Laboratory data

By experiment, one obtains for ErPt2 (for Er) an effective paramagnetic moment of 9.5 μB. By experiment, one obtains for K3NiF6 (cubic, for Ni, 298 K) an effective paramagnetic moment of 2.54 μB. Measurements on Ce3S4 (for Ce) yield an effective paramagnetic moment of 2.56 μB. By experiment, one obtains for Ce2O2S (for Ce, 298 K) an effective paramagnetic moment of 2.31 μB. By experiment, one obtains for GdAlO3 (powder, Curie-Weiss fit 370-500 K, for Gd) an effective paramagnetic moment of 8.52 μB. Measurements on CuCl2(H2O)2 (orthorhombic, for Cu) yield an effective paramagnetic moment of 1.9 μB. By experiment, one obtains for Pr2(SO4)3 (for Pr, 65 to 370 K) an effective paramagnetic moment of 3.62 μB. By experiment, one obtains for Cs2VCl6 (for V, 80 K) an effective paramagnetic moment of 1.4 μB. By experiment, one obtains for Sr2DyNbO6 (P21/c, ceramic, monoclinic double perovskite, fit over about 50-300 K, for Dy) an effective paramagnetic moment of 10.28 μB. By experiment, one obtains for Ti4O7 (per Ti atom, Curie-Weiss fit with temperature-independent term, above the transition up to 500 K, for Ti) an effective paramagnetic moment of 0.319 μB. Measurements on Mg2VO4 (Fd-3m, spinel, from susceptibility at this temperature; annealed 72 h at 1000 C, for V, 90 K) yield an effective paramagnetic moment of 1.06 μB. Measurements on DyS (for Dy) yield an effective paramagnetic moment of 10.26 μB. Measurements on RhF5 (for Rh, 293 K) yield an effective paramagnetic moment of 2.93 μB. Measurements on GdH2 (apparent moment at ordinary temperatures, for Gd) yield an effective paramagnetic moment of 7.7 μB. Measurements on Cs2NpCl6 (P-3m1, K2GeF6 type, Curie-Weiss fit, for Np, 90 to 300 K) yield an effective paramagnetic moment of 3.1 μB. By experiment, one obtains for LaMn6Al6 (for Mn) an effective paramagnetic moment of 2.6 μB. Measurements on KCrF3 (for Cr, 34 to 290 K) yield an effective paramagnetic moment of 4.6 μB. Measurements on MnCO3 (R-3c, calcite, for Mn) yield an effective paramagnetic moment of 6.26 μB. By experiment, one obtains for Gd3Rh2 (polycrystal, Y3Rh2 type, for Gd) an effective paramagnetic moment of 8.35 μB. By experiment, one obtains for Dy0.2Ho0.8Al2 (average over both rare earths) an effective paramagnetic moment of 10.6 μB. Measurements on K2VCl6 (for V, 300 K) yield an effective paramagnetic moment of 1.83 μB. By experiment, one obtains for RbFeF3 (Pm-3m, cubic, for Fe) an effective paramagnetic moment of 5.82 μB. By experiment, one obtains for EuAl4 (for Eu) an effective paramagnetic moment of 7.75 μB. Measurements on (NH4)2OsCl6 (for Os, 298 K) yield an effective paramagnetic moment of 1.47 μB. By experiment, one obtains for Tb2(SO4)3(H2O)8 (mean moment at 300 K, for Tb, 300 K) an effective paramagnetic moment of 9.6 μB. By experiment, one obtains for PdGeF6 (for Pd) an effective paramagnetic moment of 2.82 μB. Measurements on K2Mn(SO4)2(H2O)6 (high spin, for Mn, 300 K) yield an effective paramagnetic moment of 5.9 μB. By experiment, one obtains for NdS2 (for Nd, 298 K) an effective paramagnetic moment of 3.49 μB. Measurements on Li3MoCl6(H2O)9 (for Mo) yield an effective paramagnetic moment of 3.82 μB. By experiment, one obtains for CeS (for Ce, 298 K) an effective paramagnetic moment of 2.26 μB. Measurements on Pr1.2Ba1.8Cu3O7 (Cu moment neglected, oxygenated, nominal oxygen content, for Pr) yield an effective paramagnetic moment of 2.86 μB. Measurements on Sm2S3 (γ, for Sm) yield an effective paramagnetic moment of 2 μB.